Laboratory data

La0.5Ca0.5Mg0.25Ti0.75O3 (ceramic, at microwave frequency) | lab-measured | static permittivity 43
HfO2 (amorphous, film, ALD at 120 C, 27.3 nm, after 300 C anneal) | lab-measured | static permittivity 11